{"formula": "Ti (polycrystal, β, first of two Arrhenius terms, for Co, 1173 to 1873 K)", "source": "experimental", "activation energy of diffusion [kcal/mol]": 30.6}
{"formula": "KAlSi3O8 (orthoclase, Or94 composition, for K)", "source": "experimental", "activation energy of diffusion [kcal/mol]": 68}
{"formula": "CaFe2O4 (self-diffusion, for Fe, 1163 to 1413 K)", "source": "experimental", "activation energy of diffusion [kcal/mol]": 72}
{"formula": "Al2O3 (polycrystal, for Fe, 1173 to 1373 K)", "source": "experimental", "activation energy of diffusion [kcal/mol]": 27}
{"formula": "Pr (polycrystal, β, for Fe)", "source": "experimental", "activation energy of diffusion [kcal/mol]": 10.4}
{"formula": "W (chemical diffusion, 0-0.13 at% Fe, for Fe, 2200 to 2800 K)", "source": "experimental", "activation energy of diffusion [kcal/mol]": 142}
{"formula": "Hf (high-temperature allotrope, for Hf)", "source": "experimental", "activation energy of diffusion [kcal/mol]": 38.7}
{"formula": "Fe (polycrystal, α, for Cu)", "source": "experimental", "activation energy of diffusion [kcal/mol]": 57}
{"formula": "V (self-diffusion, for V)", "source": "experimental", "activation energy of diffusion [kcal/mol]": 86.4}
{"formula": "Zr4Al3 (chemical interdiffusion, Zr-Zr2Al3 diffusion couple, for Al)", "source": "experimental", "activation energy of diffusion [kcal/mol]": 91}
{"formula": "Fe (Fm-3m, polycrystal, γ, for Hf, 1348 to 1613 K)", "source": "experimental", "activation energy of diffusion [kcal/mol]": 113}
{"formula": "Ti (about 0.1 wt% C, for C, 1223 to 1923 K)", "source": "experimental", "activation energy of diffusion [kcal/mol]": 18.9}
{"formula": "Y (polycrystal, α, for Ag, 1178 to 1453 K)", "source": "experimental", "activation energy of diffusion [kcal/mol]": 18}
{"formula": "Nb (Im-3m, bcc, low-temperature term of two-exponential fit, for Nb)", "source": "experimental", "activation energy of diffusion [kcal/mol]": 83.4}
{"formula": "KAlSi3O8 (sanidine, for Ar)", "source": "experimental", "activation energy of diffusion [kcal/mol]": 48}
{"formula": "Ni (chemical diffusion, 0-12 at% Cr, for Cr, 1273 to 1573 K)", "source": "experimental", "activation energy of diffusion [kcal/mol]": 61.44}